Measured properties

Q: What transition pressure has been measured for Zr (P63/mmc, polycrystal, alpha (hcp), to omega, shock loading, high purity (<50 ppm O))?
A: 7.1 GPa.

Task: give the experimental result for NaH (Fm-3m, B1 (rock-salt), to B2 (CsCl) structure).
Answer: transition pressure 29.3 GPa